compound & method & linear thermal expansion coefficient [10⁻⁶/K] \\
\hline
GaN (film, epitaxial on sapphire, along a, 298 K) & experiment & 3.8 \\
AlN (polycrystal, 1423 K) & experiment & 5.65 \\
Mg (approximate) & experiment & 27 \\
Al2O3 (ceramic, 99.5% pure, 3.89 g/cm3, 298 to 1073 K) & experiment & 8 \\
Sn (approximate, in the basal plane, 298 K) & experiment & 16 \\
BeAl2O4 (chrysoberyl, along b) & experiment & 6.1 \\
SiC (ceramic, sintered with small B and C additions, 298 to 1473 K) & experiment & 4.6 \\
MgAl2O4 (spinel) & experiment & 7.6 \\
LiN2H5SO4 (β, orthorhombic, along a, 298 K) & experiment & 18.7 \\
Al2O3 (ceramic, 99.5% alumina) & experiment & 6.39 \\
Mo (300 K) & experiment & 4.82 \\
Cr2O3 (ceramic) & experiment & 5.4 \\